compound & method & unit cell \\
\hline
Cd2Bi6S11 (pavonite homologue N=2,2,3) & experiment & a = 13.11 Å, b = 4 Å, c = 35.84 Å \\
Pb5Sb8S17 (plagionite) & experiment & b = 11.866 Å \\
Al2PO4(OH)3 (augelite) & experiment & a = 13.126 Å \\
AuZn3 (cubic) & experiment & a = 7.893 Å \\
Mn2.1Mg0.3Al0.6O4 (I41/amd, tetragonal spinel) & experiment & c = 9.1 Å \\
Ga2Te3 & experiment & a = 5.87 Å \\
CuZnAs (cubic) & experiment & a = 5.872 Å \\
LiFeSi2O6 (clinopyroxene) & experiment & a = 9.666 Å, b = 8.669 Å, c = 5.294 Å \\
Na2Fe(CN)5(NO)(H2O)2 & experiment & a = 6.17 Å, b = 11.84 Å, c = 15.43 Å \\
ZnCl2(NH3)2 (orthorhombic, Imam setting) & experiment & a = 7.809 Å, b = 8.512 Å, c = 8.114 Å \\
Mg0.97Ag0.03 (P63/mmc, δ, hcp (A3)) & experiment & a = 3.2 Å, c = 5.18 Å \\
Al2S3 (hexagonal) & experiment & a = 6.42 Å, c = 17.83 Å \\
NaNbO3 (E2_1 (perovskite type), listed as cubic) & experiment & a = 3.9 Å \\
TlFe3(SO4)2(OH)6 (dorallcharite, synthetic) & experiment & c = 17.554 Å \\
RhSb2 & experiment & a = 6.604 Å \\
CuZn3 (film, ε, in cold-sprayed Cu-Zn coating, 360 C air) & experiment & a = 2.757 Å, c = 4.3 Å \\
(PbS)1.14(NbS2)2 (monoclinic misfit layer, PbS sublattice) & experiment & a = 5.837 Å, b = 5.788 Å, c = 36.04 Å \\
VO2 (P42/mnm, C4 (rutile) type) & experiment & a = 4.55 Å \\
AgAsS2 (smithite) & experiment & a = 15.19 Å, b = 7.78 Å, c = 17.23 Å \\
(La0.19Sm0.21Dy0.21Er0.20Gd0.19)2O3 (powder, B-type monoclinic, annealed at 1100 C, coexisting with C-type) & experiment & a = 14.227 Å, b = 3.601 Å, c = 8.833 Å \\
FeSe (bulk in-plane lattice constant) & experiment & a = 3.76 Å \\
Ca4Fe14O25 (R3c, structure I, hexagonal R3c, stabilized by small additions of a third ion) & experiment & a = 6 Å, c = 95 Å \\
TiZr (P63/mmc, hcp α) & experiment & a = 3.104 Å, c = 4.923 Å \\
U2N3 (P-3m1, La2O3 type) & experiment & a = 3.7 Å, c = 5.826 Å \\
WOBr4 (tetragonal) & experiment & a = 8.96 Å, c = 3.93 Å \\
Sb2O3 (valentinite) & experiment & a = 4.93 Å, b = 12.48 Å, c = 5.43 Å \\
MnCoSi (powder, TiNiSi type, 298 K) & experiment & a = 5.865 Å, b = 3.687 Å, c = 6.853 Å \\
MgCl2(H2O)6 (bischofite) & experiment & a = 9.871 Å, b = 7.113 Å, c = 6.097 Å \\
LiCoGaF6 (P42/mnm, trirutile) & experiment & c = 9.118 Å \\
BaZn(SeO3)2 (monoclinic) & experiment & a = 5.537 Å, b = 16.429 Å, c = 7.168 Å \\
BaH2 (powder, α, tritium isotope, BaT2; Pbnm setting) & experiment & c = 4.161 Å \\
Ti0.77Pt0.23 (Pm-3n, A15) & experiment & a = 5.028 Å \\